Measured properties

Al2O3 (298 K) | lab-measured | formation enthalpy -380 kcal/mol
BaF2 (298 K) | lab-measured | formation enthalpy -289 kcal/mol